## PBr5
Lab-measured results
unit cell: a = 5.63 Å, b = 16.94 Å, c = 8.31 Å